Measured properties

- Rb (Im-3m, bcc, 308 K): resistivity (lab-measured) 13 μΩ cm